Measured properties

[experimental] Fe (commercial purity, 293 K): Young's modulus = 205 GPa
[experimental] Cu (polycrystal, 293 K): Young's modulus = 123 GPa
[experimental] Fe75B25 (amorphous, at magnetic saturation): Young's modulus = 185 GPa
[experimental] VC (297 K): Young's modulus = 434 GPa